Measured properties

Zn (P63/mmc, hcp, 373 K) was studied experimentally, and its thermal conductivity equals 1.121 W/(cm K). As measured, Mg0.85Ni0.15O (ceramic, solid solution, corrected to zero porosity, 521.2 K) is found to have a thermal conductivity of 0.0544 W/(cm K). KI (Fm-3m, rocksalt, 298 K) was studied experimentally, and its thermal conductivity equals 0.026 W/(cm K). As measured, Co (500 K) is found to have a thermal conductivity of 0.74 W/(cm K).